Take the energy gap of SrGa2S4 to be about 4.4 eV.

AgSbS2 (Eg = 1.72 eV) is a semiconductor.